compound, source, linear thermal expansion coefficient [10⁻⁶/K]
"TiB (ceramic, nanostructured, hot-pressed)", measured, 7.2
MgO (273 K), measured, 10.8
"Y2W3O12 (film, orthorhombic, average linear, polycrystalline film on quartz substrate, 373 to 873 K)", measured, -9.41
"Cd (in the basal plane, 500 K)", measured, 37
MgAg (293 K), measured, 21
"SiO2 (amorphous, vitreous, nominal value of certified reference material, 293 K)", measured, 0.5
Si3N4, measured, 1.44
"CsBr (Pm-3m, CsCl structure, 100 K)", measured, 38.8
"Fe (Im-3m, bcc (α), 293 to 1184 K)", measured, 15.3
"LiB3O5 (smoothed by quadratic fit in temperature, along b, 973 K)", measured, 8.7
"SiO2 (amorphous, fused silica, mean near room temperature)", measured, 0.5
Cd (room temperature or 0-100 C mean), measured, 28.8
"Al2SiO4F2 (topaz, along b, 298 K)", measured, 3.81
"Nb5Si3 (along c, 293 to 923 K)", measured, 4.6
"Ag (Fm-3m, fcc (A1))", measured, 18.72
"Sn (in the basal plane, 12 K)", measured, -0.12